Ce2O3
Band-gap energy: 2.4 eV

CeAuSb2
Band-gap energy: 0 eV